composition, source, ordered moment [μB]
"MnSi (P213, B20, for Mn, 1.4 K)", lab-measured, 0.4